{"formula": "Nb0.33H0.67", "source": "experimental", "formation enthalpy [kJ/mol]": -20}
{"formula": "FeWO4 (298 K)", "source": "experimental", "formation enthalpy [kJ/mol]": -1155}
{"formula": "PH4Br (cubic, 298 K)", "source": "experimental", "formation enthalpy [kJ/mol]": -128}
{"formula": "Ca3N2 (298 K)", "source": "experimental", "formation enthalpy [kJ/mol]": -431}
{"formula": "SnSe", "source": "experimental", "formation enthalpy [kJ/mol]": -91}
{"formula": "TiCl2 (298 K)", "source": "experimental", "formation enthalpy [kJ/mol]": -504.6}
{"formula": "SnO (tetragonal, 298 K)", "source": "experimental", "formation enthalpy [kJ/mol]": -280.71}
{"formula": "PtBr4 (rhombic, 298 K)", "source": "experimental", "formation enthalpy [kJ/mol]": -140.6}
{"formula": "SrF2 (298 K)", "source": "experimental", "formation enthalpy [kJ/mol]": -1223}
{"formula": "BaSO4 (298 K)", "source": "experimental", "formation enthalpy [kJ/mol]": -1444.6}
{"formula": "CrN", "source": "experimental", "formation enthalpy [kJ/mol]": -120}
{"formula": "GdI3 (298 K)", "source": "experimental", "formation enthalpy [kJ/mol]": -615}
{"formula": "AuCu (P4/mmm, L10)", "source": "experimental", "formation enthalpy [kJ/mol]": -16.8}
{"formula": "Te2Br (298.15 K)", "source": "experimental", "formation enthalpy [kJ/mol]": -48.22}
{"formula": "MoCl5 (298 K)", "source": "experimental", "formation enthalpy [kJ/mol]": -528.8}
{"formula": "SrCO3 (strontianite, 298 K)", "source": "experimental", "formation enthalpy [kJ/mol]": -1225.8}